Experimental results

[measured] Pd (enthalpy of sublimation): cohesive energy = 94 kcal/mol
[measured] Tl (standard enthalpy of formation of gaseous atoms): cohesive energy = 43.6 kcal/mol
[measured] Cd (standard enthalpy of atomization at 298 K, 298 K): cohesive energy = 26.97 kcal/mol
[measured] Cu (heat of vaporisation of the crystal): cohesive energy = 81.7 kcal/mol
[measured] Se (enthalpy of atomization at 298 K, 298 K): cohesive energy = 54.3 kcal/mol
[measured] Am (enthalpy of atomisation at 298 K, 298.15 K): cohesive energy = 67.9 kcal/mol
[measured] Tb (heat of vaporization at 298 K, 298 K): cohesive energy = 93.4 kcal/mol
[measured] Cu (Fm-3m, ccp, enthalpy of atomization, 298 K): cohesive energy = 81.1 kcal/mol